AgAlS2
Band gap: 3.13 eV

AgBr
Band gap: 2.6 eV